Values from experiment

Researchers measured SiH3Cl and found that its melting point is -118.1 °C. When NaH2PO4(H2O)2 (orthorhombic) is measured, the melting point is 60 °C.